Reported measurements

## Fe3.2N (ε, Fe with one N neighbour, for Fe, 295 K)
Lab-measured results
hyperfine field: 298 kOe